Measured properties

compound & method & density [g/cm³] \\
\hline
ZnS (polycrystal, multispectral grade) & experiment & 4.09 \\